Reported measurements

[experimental] PbF2 (Fm-3m, fluorite, from Hill average velocities, elastic, 298 K): Debye temperature = 219 K
[experimental] CdO (Fm-3m, cubic): Debye temperature = 415 K